Reported measurements

[measured] W (polycrystal, 298 K): Poisson's ratio = 0.27
[measured] SiO2 (amorphous, silica glass, 823 K): Poisson's ratio = 0.187
[measured] ZrO2 (ceramic, fully dense): Poisson's ratio = 0.23
[measured] Sm0.58Y0.42S (Fm-3m, NaCl type, along [111]): Poisson's ratio = 0.034
[measured] Mo (polycrystal, commercially pure, 298 K): Poisson's ratio = 0.32
[measured] Ni (fcc, transverse strain along cube axis; derived from single-crystal elastic constants, along [100]): Poisson's ratio = 0.38
[measured] Se (amorphous): Poisson's ratio = 0.33
[measured] Ag (from Voigt-averaged single-crystal elastic constants): Poisson's ratio = 0.354
[measured] Na0.35Bi0.35Sr0.3TiO3 (ceramic, cubic perovskite, over 95% dense, 298 K): Poisson's ratio = 0.263
[measured] Al23O27N5 (Fd-3m, ceramic, γ-AlON, spinel): Poisson's ratio = 0.26
[measured] U0.8Pu0.2O2 (Fm-3m, CaF2 type): Poisson's ratio = 0.28
[measured] SiC (ceramic, β, sintered, General Electric, 298 K): Poisson's ratio = 0.16
[measured] Al2O3 (ceramic, 99.9% Al2O3, 4 um grains): Poisson's ratio = 0.232
[measured] Pt0.899Ir0.101 (298 K): Poisson's ratio = 0.378
[measured] Nd (dhcp): Poisson's ratio = 0.279
[measured] Lu2O3 (293 K): Poisson's ratio = 0.287